Laboratory data

[lab-measured] SiO2 (P3121, low quartz, given as specific gravity): density = 2.65 g/cm³
[lab-measured] Th (given as specific gravity): density = 11.72 g/cm³
[lab-measured] MnZrF6 (Fm-3m, cubic, ordered ReO3 type): density = 3.177 g/cm³
[lab-measured] B2O3 (amorphous, vitreous, well-annealed glass, 295 K): density = 1.844 g/cm³
[lab-measured] Fe2Al9Si4O23(OH) (staurolite): density = 3.75 g/cm³
[lab-measured] HgAl2S4 (I-4, defect chalcopyrite): density = 4.11 g/cm³
[lab-measured] Tl2LaCl5 (Ce-doped): density = 5.16 g/cm³
[lab-measured] Mg6Al2(OH)16CO3(H2O)4 (hydrotalcite, hexagonal, specific gravity of mineral): density = 2.06 g/cm³